formula	longitudinal speed of sound (measured) [m/s]
Zn4Si2O7(OH)2(H2O) (hemimorphite, near a-c plane; along = direction cosines, along [0.632,-0.013,-0.775], 298 K)	5837
C (Fd-3m, diamond, 293 K)	18350
Zn4Si2O7(OH)2(H2O) (hemimorphite, near a-b plane; along = direction cosines, along [-0.469,-0.882,0.047], 298 K)	6306
SiO2 (amorphous, fused quartz, hypersonic frequency)	5840
AlN (film, c-axis-oriented polycrystalline film, SiO2 membrane layer removed, along c)	11400
NaCN (Fm-3m, cubic, NaCl type (NaCN I), along [110], 413 K)	3620
Cd (from measured elastic properties)	2780
SiO2 (quartz, x-axis, along a)	5700